Laboratory data

- RbF: melting point (experimental) 790 °C